{"formula": "Bi2Sr1.5Ca1.5Cu2O8.19 (orthorhombic)", "source": "experimental", "unit cell": "a = 5.402 Å, b = 5.408 Å, c = 30.699 Å"}
{"formula": "Mo5As4 (I4/m, Ti5Te4 type)", "source": "experimental", "unit cell": "a = 9.601 Å, c = 3.278 Å"}
{"formula": "Ti2O3", "source": "experimental", "unit cell": "a = 5.15 Å"}
{"formula": "Fe3O4 (Fd-3m, ceramic, spinel, quenched from 1320 C in CO2)", "source": "experimental", "unit cell": "a = 8.4 Å"}
{"formula": "HfN (Fm-3m, NaCl type)", "source": "experimental", "unit cell": "a = 4.52 Å"}
{"formula": "YCrB4 (298 K)", "source": "experimental", "unit cell": "c = 3.463 Å"}
{"formula": "(NH4)2ZnF4 (I4/mmm, K2NiF4 type)", "source": "experimental", "unit cell": "a = 4.14 Å, c = 13.97 Å"}
{"formula": "Cu2MnGeS4 (wurtz-stannite, 300 K)", "source": "experimental", "unit cell": "a = 7.608 Å, b = 6.511 Å, c = 6.236 Å"}
{"formula": "Ba8Si46 (Pm-3n, type-I clathrate, 298 K)", "source": "experimental", "unit cell": "a = 10.318 Å"}
{"formula": "LuBa2Cu4O8 (124)", "source": "experimental", "unit cell": "a = 3.844 Å, b = 3.871 Å, c = 27.225 Å"}
{"formula": "NaI (Fm-3m, rock salt)", "source": "experimental", "unit cell": "a = 6.475 Å"}
{"formula": "PtPb (P63/mmc, anti-NiAs type, 298 K)", "source": "experimental", "unit cell": "a = 4.258 Å, c = 5.467 Å"}
{"formula": "Ti (Im-3m, β)", "source": "experimental", "unit cell": "a = 3.306 Å"}
{"formula": "Pr2W2O9", "source": "experimental", "unit cell": "a = 7.7 Å, b = 9.84 Å, c = 9.27 Å"}
{"formula": "Cu2CdGeTe4 (tetragonal)", "source": "experimental", "unit cell": "c = 11.906 Å"}
{"formula": "Cu6Sn5 (η')", "source": "experimental", "unit cell": "a = 11.022 Å, b = 7.282 Å, c = 9.827 Å"}
{"formula": "NaF (fcc, 299 K)", "source": "experimental", "unit cell": "a = 4.634 Å"}
{"formula": "Y4Cu(CO3)4Cl(OH)5(H2O)2 (decrespignyite-(Y), natural mineral, part of Y replaced by heavy rare earths)", "source": "experimental", "unit cell": "a = 8.899 Å, b = 22.77 Å, c = 8.589 Å"}
{"formula": "TiBe12 (I4/mmm, ThMn12 type)", "source": "experimental", "unit cell": "a = 7.36 Å, c = 4.195 Å"}
{"formula": "Hf2S (P63/mmc, anti-2Ha-NbS2 type)", "source": "experimental", "unit cell": "a = 3.37 Å, c = 11.79 Å"}
{"formula": "BaFe0.455Nb0.455Ti0.09O3 (ceramic, monoclinic, 298 K)", "source": "experimental", "unit cell": "a = 4.035 Å"}
{"formula": "GaN (film, relaxed value, from line fit of a vs c for strained films)", "source": "experimental", "unit cell": "a = 3.189 Å"}
{"formula": "NiP (NiP type)", "source": "experimental", "unit cell": "a = 6.05 Å, b = 4.881 Å, c = 6.89 Å"}
{"formula": "K2ZrF6 (orthorhombic)", "source": "experimental", "unit cell": "a = 6.58 Å, b = 11.4 Å, c = 6.94 Å"}
{"formula": "Cd (P63/mmc, hcp)", "source": "experimental", "unit cell": "a = 2.973 Å, c = 5.607 Å"}
{"formula": "NpOS (P4/nmm, PbFCl type)", "source": "experimental", "unit cell": "c = 6.654 Å"}
{"formula": "SbNbO4 (300 K)", "source": "experimental", "unit cell": "a = 5.557 Å, b = 4.932 Å, c = 11.795 Å"}
{"formula": "TiCr1.9H2.9 (P63/mmc, MgZn2 type)", "source": "experimental", "unit cell": "a = 5.171 Å, c = 8.518 Å"}
{"formula": "BP (F-43m, zinc blende)", "source": "experimental", "unit cell": "a = 4.537 Å"}
{"formula": "Na3AmO4 (powder, Na3UO4 type, cubic)", "source": "experimental", "unit cell": "a = 4.757 Å"}
{"formula": "NaAl(PO4)F (lacroixite, monoclinic)", "source": "experimental", "unit cell": "a = 6.415 Å"}
{"formula": "Fe2B (I4/mcm, film, boride layer on iron, 60 um depth)", "source": "experimental", "unit cell": "a = 5.12 Å"}